Laboratory data

composition & method & linear thermal expansion coefficient [10⁻⁶/K] \\
\hline
Pt (moderate temperatures, up to 400 F) & experiment & 9 \\
LiNbO3 (trigonal, in the basal plane) & experiment & 17 \\
Al2O3 (corundum, along c, 293 to 373 K) & experiment & 5.5 \\
Fe0.6466Ni0.2955Co0.0579 (293 K) & experiment & 0 \\
SiO2 (polycrystal, high quartz, 873 to 973 K) & experiment & -0.1 \\
Ir0.897Re0.103 (polycrystal, 10 wt% Re, 2083 K) & experiment & 8.1 \\
Pd (1200 K) & experiment & 17 \\
Zr2O(PO4)2 (ceramic, β, along b) & experiment & -2 \\
Zr (Im-3m, polycrystal, bcc, provisional value, 1200 K) & experiment & 9.1 \\
NiAl2O4 (Fd-3m, spinel) & experiment & 8.4 \\
La0.90Sr0.10Ga0.76Mg0.19Fe0.05O3 (ceramic, perovskite, oxygen-deficient, O3-delta, 300 to 1473 K) & experiment & 12 \\
Si (Fd-3m, diamond, 300 K) & experiment & 2.4 \\
Mg(OH)2 (in the basal plane) & experiment & 11 \\
Al2O3 (polycrystal, average of many reported values, 300 to 1072 K) & experiment & 7.9 \\
Y2O3 (298 K) & experiment & 8.3 \\
CaCO3 (R-3c, calcite, in the basal plane, 313 to 413 K) & experiment & -6 \\
SiC (ceramic, hot-pressed, <1% porosity) & experiment & 4.8 \\
Pu (C2/m, β, 437 K) & experiment & 34 \\
W (700 K) & experiment & 4.7 \\
Ti (polycrystal, hcp, 300 K) & experiment & 8.6 \\
SiC (whisker, along whisker axis) & experiment & 4 \\
Al (288 to 343 K) & experiment & 23 \\
Ca6Th4(SiO4)6O2 (along c, 1173 K) & experiment & 11 \\
AmN (298 K) & experiment & 9.4 \\